## CdTe (F-43m, zincblende, low temperature)
Experimental results
band gap: 1.61 eV

## Cu2ZnSnSe4 (film, kesterite, solar-cell absorber layer, approximate, EQE inflection point)
Experimental results
band gap: 1.0 eV

## In0.09Ga0.91N (film, n-type, MOVPE on sapphire, photoluminescence, 298 K)
Experimental results
band gap: 3.0 eV

## Se (amorphous)
Experimental results
band gap: 2.3 eV

## AgBr (indirect, 298 K)
Experimental results
band gap: 2.5 eV

## CuIn(Se0.05S0.95)2 (film)
Experimental results
band gap: 1.47 eV

## GaAs (liquid helium temperature, 4.2 K)
Experimental results
band gap: 1.52 eV

## InN (P63mc, wurtzite)
Experimental results
band gap: 0.64 eV